[measured] Co2NbAl (Fm-3m, L2_1): saturation moment per atom = 0.338 μB
[measured] Gd3Fe4.8Mn0.2O11.8F0.2 (Ia-3d, garnet): saturation moment per atom = 0.76 μB
[measured] LuFe2 (Fd-3m, C15): saturation moment per atom = 0.99 μB
[measured] Ni0.68Fe2.32O4 (Fd-3m, spinel, 10 K): saturation moment per atom = 0.3684 μB